Measured properties

InTe (Fm-3m, B1) by measurement -> superconducting temperature 2.2 K
Y2C3 (I-43d, Pu2C3 type, high-Tc phase, synthesized under high pressure) by measurement -> superconducting temperature 18 K
LaIrSi3 (bulk transition) by measurement -> superconducting temperature 0.72 K
Cu2Mo6S8 by measurement -> superconducting temperature 11 K
Y2Ba4Cu8O16 (oxygen content nominal) by measurement -> superconducting temperature 80 K
PbSr2CaCu2O7 (Pb-1212, highest reported, nominal oxygen content) by measurement -> superconducting temperature 70 K
CaAlSi by measurement -> superconducting temperature 7.8 K
RuSr1.5Ca0.5PbCu2O8 (Ru-1212 type, tetragonal, zero resistance, nominal composition, calcined at 890 C in oxygen) by measurement -> superconducting temperature 20 K
Ba8Si46 (clathrate-I) by measurement -> superconducting temperature 8 K
Mo6Se8 by measurement -> superconducting temperature 6.5 K
Bi2Sr2CaCu2O8 (Bi-2212) by measurement -> superconducting temperature 96 K
YBa2Cu4O8 (Y124, orthorhombic, maximum Tc of the compound) by measurement -> superconducting temperature 80 K
Hg0.4Ce0.5Sr2.5Ca0.5Cu2.1O7 (1212, onset, as-synthesised) by measurement -> superconducting temperature 51 K
Ga (α) by measurement -> superconducting temperature 1.1 K
Pd3Sn2 (P63/mmc, NiAs type) by measurement -> superconducting temperature 0.64 K
YNi1.7Cu0.3B2C by measurement -> superconducting temperature 11 K